- RuSi (P213, FeSi type): density (measured) 8.25 g/cm³
- NaAlSi3O8 (albite, given as specific gravity): density (measured) 2.63 g/cm³
- Al2(SO4)3(H2O)17 (P-1, alunogen): density (measured) 1.77 g/cm³
- (CaO)6(SiO2)2(H2O)3: density (measured) 2.61 g/cm³
- K4Fe(CN)6(H2O)3: density (measured) 1.9 g/cm³
- NbOCl3: density (measured) 3.05 g/cm³
- S (polymeric): density (measured) 1.92 g/cm³
- Ca2Fe3(PO4)3O2(H2O)3 (C2/c, mitridatite, calculated from X-ray cell): density (measured) 3.249 g/cm³
- SiO2 (keatite, approximate): density (measured) 2.5 g/cm³
- Dy3Ga5O12 (Ia-3d, garnet): density (measured) 7.25 g/cm³
- SiO2 (amorphous, Infrasil silica glass, 1673 K): density (measured) 2.213 g/cm³
- SiO2 (amorphous, Type III, wet synthetic): density (measured) 2.201 g/cm³
- Si0.8H0.2 (amorphous, film, hydrogenated amorphous silicon, 20 at.% H): density (measured) 2.11 g/cm³
- CaS (oldhamite, cubic): density (measured) 2.59 g/cm³
- Al2O3 (ceramic, 99 wt% Al2O3 ceramic): density (measured) 3.9 g/cm³
- Al2SiO5 (kyanite (disthene)): density (measured) 3.6 g/cm³
- Pt (approximate value): density (measured) 21.5 g/cm³
- Cu6Hg0.973SiS5.973 (cubic, calculated from X-ray cell): density (measured) 5.416 g/cm³
- Ca2ZnSi2O7 (P-421m, hardystonite): density (measured) 3.443 g/cm³
- Ag (initial density of shock-wave sample): density (measured) 10.49 g/cm³
- Sm3Fe5O12 (Ia-3d, garnet, theoretical density from lattice constant): density (measured) 6.235 g/cm³
- Cu2GeS3 (cubic, high-temperature allotrope, 300 K): density (measured) 4.36 g/cm³
- Pd (99.5% commercial purity): density (measured) 11.98 g/cm³
- W2C (hexagonal): density (measured) 17.27 g/cm³
- Bi (R-3m, arsenic type, from unit cell): density (measured) 9.806 g/cm³
- SiO2 (amorphous, fused quartz fibre, 99.999% SiO2): density (measured) 2.15 g/cm³
- ZnGa2Te4 (defect chalcopyrite structure uncertain): density (measured) 5.67 g/cm³
- ZrN (cubic, 293 K): density (measured) 7.3 g/cm³
- NH4N3 (solid, orthorhombic crystals, 298 K): density (measured) 1.346 g/cm³
- Tl2S (R-3, carlinite, calculated from X-ray cell): density (measured) 8.55 g/cm³
- Cu2GeSe3 (ZnS type): density (measured) 5.65 g/cm³
- I2O5: density (measured) 5.08 g/cm³